As measured, Mn3(OH)2(B(OH)4)(PO4) (Pnma, seamanite) is found to have a density of 3.128 g/cm³.
As measured, Ca2Mg5Si8O22(OH)2 (C2/m, tremolite) is found to have a density of 3 g/cm³.
As measured, Mg3Al2Si3O12 (garnet) is found to have a density of 3.562 g/cm³.
As measured, Cr (Im-3m, bcc) is found to have a density of 7.138 g/cm³.
As measured, NaMg3Al6B3Si6O27(OH)4 (dravite, rhombohedral, 298 K) is found to have a density of 3.027 g/cm³.
As measured, ThSiO4 (P21/c, huttonite, synthetic, X-ray density) is found to have a density of 7.18 g/cm³.
K2ZnSn2Se6 (tetragonal, calculated from the unit cell) was studied experimentally, and its density equals 4.366 g/cm³.
BeAl2O4 (Pnma, chrysoberyl, natural mineral, specific gravity) was studied experimentally, and its density equals 3.75 g/cm³.
NaNO3 (soda nitre) was studied experimentally, and its density equals 2.3 g/cm³.
As measured, Bi2O3 (P21/c, α, directly measured density) is found to have a density of 9.2 g/cm³.
B2O3 (amorphous, glass) was studied experimentally, and its density equals 1.85 g/cm³.
SeO2 (selenolite) was studied experimentally, and its density equals 4.162 g/cm³.